Pb(Sc0.5Ta0.5)O3 (spontaneous zero-field relaxor-to-ferroelectric transition, below permittivity maximum; depends on Pb-vacancy concentration) was studied experimentally, and its ferroelectric Curie temperature equals 263 K.
Ni3B7O13I (boracite, approximate, coupled ferroelectric-ferromagnetic-ferroelastic transition) was studied experimentally, and its ferroelectric Curie temperature equals 62 K.